Measured properties

Ca2Fe2Si5O14(OH) (babingtonite, from specific gravity) by measurement -> density 3.4 g/cm³
BaAl2Si2O8 (paracelsian) by measurement -> density 3.3 g/cm³